Measured properties

| formula | density [g/cm³], experimental |
|---|---|
| Ag2S (II, argentite, cubic, 462 K) | 7.1 |
| Zr (initial density of shock samples) | 6.5 |
| Mg6Cr2(CO3)(OH)16(H2O)4 (R-3m, stichtite) | 2.2 |
| Ca5(PO4)3F (fluorapatite, natural mineral, colorless, Sweden) | 3.3 |
| K2FeO4 | 2.8 |
| KAl2(PO4)2F(H2O)4 (orthorhombic) | 2.4 |
| Nd3Ni0.5SnS7 (hexagonal, calculated from X-ray cell) | 5.1 |
| Cr2Te3 (hexagonal) | 7 |
| Nd (Im-3m, β, bcc, high-temperature phase) | 6.8 |
| Fe (77 K) | 7.9 |
| GeV4S8 (orthorhombic, 4 K) | 4 |
| Li2SeO4(H2O) (monoclinic) | 2.6 |
| Pt (Fm-3m, calculated from X-ray cell) | 21 |
| Pb(Yb0.5Nb0.5)O3 (perovskite-type) | 9 |
| YSi2 | 4.4 |
| Fe3O4 (magnetite, given as specific gravity) | 5.2 |
| Yb2(SO4)3(H2O)8 (X-ray density) | 3.3 |
| Al (specific gravity, water at 0 C = 1) | 2.7 |
| CuGaS2 (I-42d, gallite, calculated from lattice constants) | 4.4 |
| MgO (polycrystal, hot-pressed) | 3.6 |
| NaAl3(PO4)2(OH)4 (P21/c, brazilianite, calculated from X-ray cell) | 3 |
| Na2Ca(SO4)2(H2O)1.5 (P21/m, antofagastaite) | 2.4 |
| CuSO4(H2O)7 (boothite) | 1.9 |
| Ba14AlSb11 (tetragonal, calculated from the unit cell, 130 K) | 5.4 |